Reported measurements

compound	density (lab-measured) [g/cm³]
CaSO4 (β-CaSO4 III (soluble anhydrite))	2.5
SiO2 (quartz, natural)	2.6
La (hexagonal)	6.2
Sn (293 K)	7.3
Nb3Ge (Pm-3n, β-W type)	8.5
Pr	6.8
(NH4)2SiF6 (α, cubic)	2
CdSe (hexagonal, class 6mm)	5.7
Re (at STP)	21
Ba3(BO3)(PO4) (hexagonal, calculated from X-ray cell)	4.9
Th2N2Sb (I4/mmm, U2N2Sb type, X-ray density)	9.2
CsBr (298 K)	4.4
Y2O2S (hexagonal)	4.9
Cu2HgGeS4 (low-temperature tetragonal, calculated from X-ray cell)	5.5
NiCO3 (R-3c, calcite type)	4.4
U3Bi4 (cubic)	13